Reported measurements

According to lab measurements, Rb (Im-3m, bcc) has a melting point of 38.8 °C. According to lab measurements, Ca2Al2SiO7 (gehlenite) has a melting point of 1595 °C. According to lab measurements, NH4N(NO2)2 (solid) has a melting point of 92 °C. According to lab measurements, NaAlBr4 has a melting point of 201 °C. According to lab measurements, Pb5(AsO4)3F (fluomimetite) has a melting point of 1042 °C. According to lab measurements, Be has a melting point of 1304 °C. In the laboratory, K2Mg2(SO4)3 shows a melting point of 945 °C. According to lab measurements, ThS2 has a melting point of 1925 °C. In the laboratory, TeF6 (cubic) shows a melting point of -38.9 °C. In the laboratory, NaClO(H2O)2.5 shows a melting point of 58 °C. In the laboratory, Na5Hg2 (melts with decomposition) shows a melting point of 66 °C. According to lab measurements, NiAl3 has a melting point of 854 °C. According to lab measurements, Cu (half-hard temper) has a melting point of 1082 °C. In the laboratory, Ta2C (incongruent) shows a melting point of 3330 °C. According to lab measurements, LiF has a melting point of 843 °C. According to lab measurements, TmBr2 (SrI2 type) has a melting point of 619 °C. In the laboratory, GaPr2 (incongruent) shows a melting point of 705 °C. According to lab measurements, MoCl5 (monoclinic) has a melting point of 194 °C. In the laboratory, Pb6Sb10S21 (triclinic, incongruent) shows a melting point of 582 °C. According to lab measurements, PdSb2 (incongruent) has a melting point of 680 °C. According to lab measurements, CaAl2Si2O8 (anorthite) has a melting point of 1551 °C. According to lab measurements, SbBr3 has a melting point of 94.6 °C. In the laboratory, CuO shows a melting point of 1325 °C. According to lab measurements, Rh0.67Mo0.33 (ε (hcp), maximum of ε-phase, composition approximate) has a melting point of 2075 °C. In the laboratory, SiH3NCO shows a melting point of -88.6 °C. In the laboratory, WO2Cl2 shows a melting point of 266 °C. According to lab measurements, Fe3O4 (Fd-3m, magnetite, approximate) has a melting point of 1591 °C. In the laboratory, USi3 (Pm-3m, L12, incongruent) shows a melting point of 1510 °C. According to lab measurements, Ca4GdO(BO3)3 (Cm, Yb-doped) has a melting point of 1480 °C. According to lab measurements, HgTe has a melting point of 667 °C. According to lab measurements, CsCrCl3 has a melting point of 718 °C. According to lab measurements, KFeCl3 has a melting point of 385 °C.